Experimental results

formula, source, melting point [°C]
NaFeF3, experimental, 783
FeCl3 (layer structure), experimental, 308
"Na2In2GeS6 (monoclinic, incongruent)", experimental, 755
"CrB (Cmcm, orthorhombic, approximate value)", experimental, 2100